Laboratory data

When Nb (298 to 1366 K) is measured, the linear thermal expansion coefficient is 7.92 10⁻⁶/K. Researchers measured MgFeNbO5 (pseudobrookite, Cmcm setting, along c, 293 to 793 K) and found that its linear thermal expansion coefficient is 14.1 10⁻⁶/K. Researchers measured U (P42/mnm, β, within β-phase range, along c) and found that its linear thermal expansion coefficient is 5 10⁻⁶/K. Researchers measured Al0.9986Mo0.0014 (rapidly quenched foil, 0.5 wt% Mo, 573 K) and found that its linear thermal expansion coefficient is 22.63 10⁻⁶/K. When Dy (P63/mmc, hcp (A3), along c, 297 K) is measured, the linear thermal expansion coefficient is 15.6 10⁻⁶/K. Researchers measured Rh (Fm-3m, fcc, 293 K) and found that its linear thermal expansion coefficient is 8.28 10⁻⁶/K. Researchers measured Cd (along c, 10 K) and found that its linear thermal expansion coefficient is 7.2 10⁻⁶/K. When Ca (273 to 373 K) is measured, the linear thermal expansion coefficient is 22 10⁻⁶/K.